Reported measurements

Measurements on Pt (Fm-3m, fcc) yield a work function of 5.48 eV.
Measurements on LaB6 (average, hot cathode, sintered or on carbon) yield a work function of 2.66 eV.
By experiment, one obtains for Si ((111) face, cleaved surface, p-type 200 ohm cm) a work function of 4.8 eV.
By experiment, one obtains for HfO2 (cubic, fluorite type) a work function of 4 eV.
Measurements on C (graphite, highly oriented pyrolytic graphite) yield a work function of 4.65 eV.
Measurements on Mo (Im-3m, (110) face, bcc, effective Richardson work function, 1600 to 1900 K) yield a work function of 4.9 eV.
By experiment, one obtains for LaB6 (film, average, thermionic cathode coating on carbon) a work function of 2.66 eV.
By experiment, one obtains for Cu a work function of 4.54 eV.
By experiment, one obtains for K (average value) a work function of 2.22 eV.
By experiment, one obtains for La a work function of 3.8 eV.
Measurements on W ((311) face, approximate value, single-crystal ribbon, 1600 to 2400 K) yield a work function of 4.57 eV.
Measurements on LaB6 (thermionic cathode) yield a work function of 2.4 eV.
By experiment, one obtains for Tl (mean of literature values, surface cleanliness less certain) a work function of 4.05 eV.
Measurements on Nb ((113) face) yield a work function of 4.29 eV.
By experiment, one obtains for BaS (cubic, 800 K) a work function of 2.93 eV.
Measurements on MoS2 (undoped, before oxygen plasma treatment) yield a work function of 4.3 eV.
By experiment, one obtains for Al ((100) face, fcc) a work function of 4.41 eV.
By experiment, one obtains for GaSb (F-43m, zincblende) a work function of 4.76 eV.
Measurements on ThO2 (apparent, from Richardson plot) yield a work function of 2.67 eV.
Measurements on Zr (thermionic) yield a work function of 4.05 eV.
By experiment, one obtains for W ((310) face, bcc) a work function of 4.35 eV.
Measurements on LaB6 (average value, thermionic emitter at operating temperature, 1900 K) yield a work function of 2.9 eV.
By experiment, one obtains for Cs2CO3 (film, thin interfacial layer, before annealing) a work function of 3.45 eV.
Measurements on W ((110) face) yield a work function of 5.22 eV.